[lab-measured] Zr0.5618Gd0.4382O1.7809 (Fm-3m, fluorite): density = 6.9 g/cm³
[lab-measured] W (bcc, calculated from lattice constant, 293 K): density = 19 g/cm³
[lab-measured] Cu2Mg2(PO4)2(OH)2(H2O)5 (C2/c, nissonite, X-ray density): density = 2.8 g/cm³
[lab-measured] CuCaAsO4OH (P212121, conichalcite): density = 4.3 g/cm³
[lab-measured] H2O (C2/c, ice V, data reduced to 1 atm, 110 K): density = 1.2 g/cm³
[lab-measured] U6Ni (tetragonal): density = 18 g/cm³
[lab-measured] LiNi0.8Co0.2O2 (film, α-NaFeO2 type, dense PLD film grown above 400 °C): density = 4.8 g/cm³
[lab-measured] ZrC0.57N0.33 (Fm-3m, polycrystal, NaCl type): density = 6.8 g/cm³
[lab-measured] MgCO3 (R-3c, magnesite): density = 3 g/cm³
[lab-measured] XeF3BiF6 (P-1, calculated from X-ray cell): density = 4.7 g/cm³
[lab-measured] Na2B4O7(H2O)10 (298 K): density = 1.7 g/cm³
[lab-measured] Cu2SiS3 (high-temperature form): density = 3.8 g/cm³
[lab-measured] CdPo (F-43m, sphalerite): density = 7.2 g/cm³
[lab-measured] P (red phosphorus, 288 K): density = 2.3 g/cm³
[lab-measured] Tb2Ge3Se9 (orthorhombic, experimental): density = 5.4 g/cm³
[lab-measured] Rb1.67Mg0.67Al10.33O17 (β''-Al2O3): density = 3.8 g/cm³